Values from experiment

Ga2O3 (film, β, donor, for Si) was studied experimentally, and its defect level below the conduction band equals 0.036 eV.

Ge (Fd-3m, diamond cubic, donor, for Sb) was studied experimentally, and its defect level below the conduction band equals 0.009 eV.

As measured, Si (single donor, interstitial, for Ti) is found to have a defect level below the conduction band of 0.28 eV.

Ge (donor, for Ge interstitial) was studied experimentally, and its defect level below the conduction band equals 0.04 eV.

Ge (donor-like, at tilt grain boundary in Sb-doped bicrystal, for vacancy-oxygen complex) was studied experimentally, and its defect level below the conduction band equals 0.21 eV.

Ge (donor, for Sb, 298 K) was studied experimentally, and its defect level below the conduction band equals 0.01 eV.

As measured, GaAs (acceptor, substitutional, for V) is found to have a defect level below the conduction band of 0.14 eV.

ZrO2 (film, nanocrystalline film, for O vacancy, 298 K) was studied experimentally, and its defect level below the conduction band equals 1.4 eV.

GaN (donor, for N vacancy) was studied experimentally, and its defect level below the conduction band equals 0.1 eV.

Si (irradiated single crystals, for oxygen-divacancy complex) was studied experimentally, and its defect level below the conduction band equals 0.22 eV.

Si (interstitial, n-type, P-doped Czochralski, after rapid thermal processing, for Co) was studied experimentally, and its defect level below the conduction band equals 0.21 eV.

InP (electron trap, LEC n-type after rapid thermal annealing, for P vacancy) was studied experimentally, and its defect level below the conduction band equals 0.35 eV.